Tl2SnTe5 is known to have a bandgap of about 0.25 eV. It takes 1.55 eV to lift an electron across the bandgap of tin(IV) nitride. Ag2SnTe3 exhibits a bandgap of 0.08 eV. K2CdSnS4 has a bandgap of 2.2 eV.